Reported measurements

Measurements on Pb2Cu(PO4)(CrO4)(OH) (vauquelinite) yield a unit cell of a = 13.68 Å, b = 5.83 Å, c = 9.53 Å.

By experiment, one obtains for BaCa2Al6Si9O30(H2O)2 (P6/mcc, armenite, natural mineral) a unit cell of a = 10.69 Å, c = 13.9 Å.

By experiment, one obtains for Ca4K4(P4O12)3(H2O)8 a unit cell of a = 20.38 Å, b = 12.683 Å, c = 7.83 Å.

Measurements on Mn2Ta (P63/mmc, MgZn2 type (C14)) yield a unit cell of a = 4.852 Å, c = 7.911 Å.

By experiment, one obtains for SrCO3 (strontianite) a unit cell of a = 5.11 Å, b = 8.42 Å, c = 6.03 Å.

By experiment, one obtains for Cu2Cl(OH)3 (atacamite) a unit cell of a = 6.02 Å, b = 9.15 Å, c = 6.85 Å.

Measurements on Ta6Ni8Be15 (Fm-3m, G phase, Mg6Cu16Si7 type) yield a unit cell of a = 10.68 Å.

Measurements on RuSi2 (β-FeSi2 type, 300 K) yield a unit cell of a = 10.053 Å, b = 8.028 Å, c = 8.124 Å.

Measurements on Pu (γ, above 215 C) yield a unit cell of a = 3.159 Å, b = 5.768 Å, c = 10.162 Å.

Measurements on ZrSi2 (orthorhombic cell, structure proposal disputed) yield a unit cell of a = 3.72 Å, c = 3.67 Å.

Measurements on NbAl3 (I4/mmm, DO22) yield a unit cell of c = 8.6 Å.

Measurements on CsFeF4 (α, orthorhombic, 298 K) yield a unit cell of b = 7.78 Å.